Experimental results

Experiments find that GeSe (orthorhombic) has a band gap of 1.0 eV.

Experiment gives Sr2Ta2O7 (layered perovskite) a band gap of 4.6 eV.